Experimental results

## CeMg (Pm-3m, CsCl type)
Measured results
unit cell: a = 3.9 Å

## Fe3GaAs (disordered hexagonal)
Measured results
unit cell: a = 4.01 Å

## Sr0.14Ca0.86CuO2 (film, tetragonal, on SrTiO3(001), not epitaxial, target composition)
Measured results
unit cell: c = 3.25 Å

## Ni75.3Al24.7 (Pm-3m, L1_2, homogenized and aged, 293 K)
Measured results
unit cell: a = 3.57 Å

## Ti2S3 (Fd-3m, cubic)
Measured results
unit cell: a = 9.8 Å

## PbGaF5 (P4, BaFeF5 type)
Measured results
unit cell: a = 14.49 Å, c = 14.65 Å

## In (face-centred tetragonal, face-centred tetragonal cell, probably low temperature)
Measured results
unit cell: a = 4.56 Å, c = 4.93 Å

## Zn(CN)2 (P-43m)
Measured results
unit cell: a = 5.91 Å

## Cd (hex)
Measured results
unit cell: a = 2.98 Å

## MoP (hP2)
Measured results
unit cell: a = 3.23 Å

## MnUSe3 (orthorhombic)
Measured results
unit cell: a = 3.93 Å, b = 12.77 Å, c = 9.19 Å

## BaSO4 (baryte)
Measured results
unit cell: a = 8.88 Å, b = 5.45 Å, c = 7.16 Å

## Nd2Pb4Se7 (cubic)
Measured results
unit cell: a = 8.01 Å

## Na(BH4)0.35Cl0.65 (Fm-3m, powder, NaCl-type)
Measured results
unit cell: a = 5.8 Å

## Ni(ClO4)2(H2O)6 (H4_11 (Mg(ClO4)2(H2O)6 type), pseudo-hexagonal cell)
Measured results
unit cell: a = 15.46 Å, c = 5.17 Å

## Pb5GeO4(PO4)2 (apatite)
Measured results
unit cell: a = 9.88 Å, c = 7.32 Å

## LiMgBP2O8(H2O)3 (hexagonal, 173 K)
Measured results
unit cell: a = 9.41 Å, c = 15.71 Å

## Al2Si2O5(OH)4 (powder, kaolinite, triclinic, C-centred cell)
Measured results
unit cell: a = 5.16 Å, b = 8.94 Å, c = 7.41 Å

## TiMo0.03 (P63/mmc, hcp (α-Ti), 298 K)
Measured results
unit cell: a = 2.93 Å, c = 4.67 Å

## Ca2(B(OH)4)(AsO4) (I-4, cahnite)
Measured results
unit cell: a = 7.11 Å, c = 6.2 Å

## Er3Co2Ge4 (Tb3Co2Ge4 type, monoclinic, gamma = 107.20 deg)
Measured results
unit cell: a = 10.46 Å, b = 7.94 Å, c = 4.15 Å

## ZrO2 (tetragonal, 1523 K)
Measured results
unit cell: a = 3.64 Å, c = 5.27 Å

## Pt (Fm-3m, fcc, 298 K)
Measured results
unit cell: a = 3.9 Å

## LiNi6Si6 (P6/mmm)
Measured results
unit cell: a = 8.46 Å, c = 7.57 Å

## Er3Co11B4 (P6/mmm, Ce3Co11B4 type, 298 K)
Measured results
unit cell: a = 5.02 Å, c = 9.85 Å

## TlYbS2 (R-3m, alpha-NaFeO2 type)
Measured results
unit cell: a = 4.01 Å, c = 22.53 Å

## (NH4)3AsMo12O40(H2O)4 (Pn-3m, Keggin structure type A, cubic)
Measured results
unit cell: a = 11.82 Å

## Cs2SnBr6 (Fm-3m, K2PtCl6 type)
Measured results
unit cell: a = 10.77 Å

## GdBO3 (P63/mmc, hexagonal)
Measured results
unit cell: a = 3.84 Å, c = 8.91 Å

## PbFe4O7 (γ, hexagonal)
Measured results
unit cell: a = 5.94 Å, c = 23.57 Å

## Pb3Cu(CrO4)(SiO3)(OH)4(H2O)2 (macquartite)
Measured results
unit cell: a = 20.81 Å, b = 5.84 Å, c = 9.26 Å

## Bi2Te3 (film, PLD film grown at 220 °C)
Measured results
unit cell: c = 30.48 Å